Values from experiment

## CdTe (at 23350 nm, zincblende, r41, unclamped)
Measured results
Pockels coefficient: 5.5 pm/V

## NH4H2PO4 (r41, sign not determined)
Measured results
Pockels coefficient: 23 pm/V

## Bi12TiO20 (at 633 nm, r41, unclamped, absolute value)
Measured results
Pockels coefficient: 5.2 pm/V

## CdS (at 1150 nm, wurtzite, r33, unclamped)
Measured results
Pockels coefficient: 3.2 pm/V

## KH2AsO4 (at 546 nm, r63, unclamped)
Measured results
Pockels coefficient: -11 pm/V

## KH2PO4 (at 632.8 nm, r63, unclamped, 298 K)
Measured results
Pockels coefficient: -9.4 pm/V

## LiTaO3 (effective r_c = r33 - (no/ne)^3 r13)
Measured results
Pockels coefficient: 22 pm/V

## ZnTe (F-43m, at 690 nm, zincblende, r41, unclamped)
Measured results
Pockels coefficient: 4 pm/V

## Ba0.77Ca0.23TiO3 (at 514 nm, r113 (r13), 298 K)
Measured results
Pockels coefficient: 36 pm/V

## BaTiO3 (at 633 nm, tetragonal, r42, clamped, 296 K)
Measured results
Pockels coefficient: 730 pm/V

## LiTaO3 (r33, 298 K)
Measured results
Pockels coefficient: 33 pm/V

## LiTaO3 (at 630 nm, r33)
Measured results
Pockels coefficient: 28 pm/V

## Bi12TiO20 (at 633 nm, r41)
Measured results
Pockels coefficient: 5.2 pm/V

## NH4H2PO4 (at 550 nm, r63, unclamped (DC voltage))
Measured results
Pockels coefficient: 8.4 pm/V

## ZnS (at 633 nm, wurtzite, r13, clamped)
Measured results
Pockels coefficient: 0.9 pm/V

## ZnTe (F-43m, at 590 nm, zincblende, r41, unclamped)
Measured results
Pockels coefficient: 4.5 pm/V